Measured properties

Task: give the experimental result for Si (deep states, oxygen-containing Si, for dislocations around oxygen precipitates).
Answer: defect level below the conduction band 0.43 eV

Q: What defect level below the conduction band has been measured for Si (acceptor, substitutional, mean of 3 results, for Co)?
A: 0.41 eV.

Task: give the experimental result for GaAs (donor, Ga site, approximate, for Sn).
Answer: defect level below the conduction band 0.006 eV

Q: What defect level below the conduction band has been measured for GaN (Fe-induced level, tentative assignment, for Fe)?
A: 0.57 eV.

Task: give the experimental result for SiC (6H, S center, for silicon vacancy complex).
Answer: defect level below the conduction band 0.35 eV

Task: give the experimental result for InP (deep level, Fe-doped semi-insulating, for Fe).
Answer: defect level below the conduction band 0.66 eV

Task: give the experimental result for GaN (deep acceptor, likely Fe on Ga site, HVPE-grown, for Fe).
Answer: defect level below the conduction band 0.58 eV

Q: What defect level below the conduction band has been measured for GaAs (EL2 0/+ charge transition, for EL2 centre)?
A: 0.75 eV.

Q: What defect level below the conduction band has been measured for Si (amorphous, film, donor, hydrogenated amorphous silicon (a-Si:H), for P)?
A: 0.2 eV.

Q: What defect level below the conduction band has been measured for Si (acceptor level (0/-), isolated monatomic hydrogen, approximate, for H)?
A: 0.6 eV.

Q: What defect level below the conduction band has been measured for ZnO (donor, Fe2+ on Zn site, approximate, uncertainty 0.05 eV, for Fe)?
A: 0.24 eV.

Q: What defect level below the conduction band has been measured for SiC (P63mc, 4H, donor, carbon site, deeper of two N levels, for N)?
A: 0.1 eV.

Q: What defect level below the conduction band has been measured for SiC (6H, donor, second of three inequivalent lattice sites, for N)?
A: 0.14 eV.

Task: give the experimental result for Si (for stacking fault).
Answer: defect level below the conduction band 0.1 eV

Task: give the experimental result for Ge (donor, ionisation energy, for P).
Answer: defect level below the conduction band 0.012 eV

Task: give the experimental result for Si (donor, interstitial (uncertain), for Re).
Answer: defect level below the conduction band 0.35 eV